Laboratory data

- PrCo2B2C: Néel temperature (lab-measured) 8.5 K
- KMnF3: Néel temperature (lab-measured) 88.5 K
- CeRhGe (Pnma, TiNiSi type): Néel temperature (lab-measured) 9.3 K
- DyFeO3 (orthorhombic distorted perovskite, canted antiferromagnet, printed as Curie temperature): Néel temperature (lab-measured) 645 K
- CrCl2 (distorted TiO2 (rutile) type): Néel temperature (lab-measured) 16.06 K
- CsNiF3 (3D ordering of quasi-1D ferromagnetic chains): Néel temperature (lab-measured) 2.7 K
- Mn3GaN (perovskite): Néel temperature (lab-measured) 298 K
- CeCoGe3 (I4mm, BaNiSn3 type, approximate, upper of two transitions, possibly antiferromagnetic): Néel temperature (lab-measured) 21 K
- ErAu2: Néel temperature (lab-measured) 6 K
- Ba2YRuO6 (Fm-3m, double perovskite): Néel temperature (lab-measured) 36 K
- La0.9Ce0.1Fe12B6 (R-3m, rhombohedral): Néel temperature (lab-measured) 35 K
- Cs4Co3F10: Néel temperature (lab-measured) 33 K
- Fe2O3 (α): Néel temperature (lab-measured) 960 K
- (CrCl)LaNb2O7: Néel temperature (lab-measured) 52 K
- Fe2O3: Néel temperature (lab-measured) 950 K
- CuO (monoclinic): Néel temperature (lab-measured) 230 K
- Dy (antiferromagnetic to paramagnetic transition): Néel temperature (lab-measured) 179 K
- FeF3 (pyrochlore): Néel temperature (lab-measured) 15 K
- GdBa2Cu3O7 (rare-earth sublattice ordering, for Gd): Néel temperature (lab-measured) 2.24 K
- Cu3B7O13Br (boracite): Néel temperature (lab-measured) 24 K
- FeNbO4 (ceramic): Néel temperature (lab-measured) 36.81 K
- MnBr2(H2O)4 (P21/c): Néel temperature (lab-measured) 2.136 K
- CeTiO3 (ceramic): Néel temperature (lab-measured) 124 K
- Cr99V1: Néel temperature (lab-measured) 210 K
- Na2NiCoF7: Néel temperature (lab-measured) 126 K
- LiErF4: Néel temperature (lab-measured) 0.383 K
- Sr0.9Ce0.1MnO3 (tetragonal perovskite): Néel temperature (lab-measured) 295 K
- Mn3B4: Néel temperature (lab-measured) 393 K
- HoBa2Cu3O7 (rare-earth moment ordering, oxygen content near 7): Néel temperature (lab-measured) 0.17 K
- Fe2TeO6: Néel temperature (lab-measured) 219 K
- RbMnCl3: Néel temperature (lab-measured) 94 K
- Np2Ni17 (polycrystal): Néel temperature (lab-measured) 17.5 K